| compound | effective paramagnetic moment [μB], lab-measured |
|---|---|
| HoAu2 (I4/mmm, for Ho) | 10.97 |
| Zn0.999725Mn0.000275 (polycrystal, 275 ppm Mn, cold-rolled, common value above 27 ppm, for Mn) | 4.28 |
| DyAl (for Dy) | 11.15 |
| Gd2O3 (from room-temperature susceptibility, Curie law without Weiss constant, for Gd, 298 K) | 7.46 |
| ScMn6Ge6 (for Mn) | 3.05 |
| CrSb2 (Pnnm, marcasite/loellingite type, for Cr, 300 to 800 K) | 3.1 |
| Co2VSn (Fm-3m, L2_1, for Co) | 1.5 |
| V5O9 (metallic phase above 135 K, for V) | 2.13 |
| KCuF3 (for Cu, 300 K) | 1.38 |
| PuF3 (for Pu) | 1.2 |
| YbAgSe2 (polycrystal, ErAgSe2 type, Curie-Weiss fit 40-300 K, for Yb) | 4.77 |
| Cs2NaYbCl6 (empirical Curie-Weiss fit down to 45 K, for Yb) | 4.47 |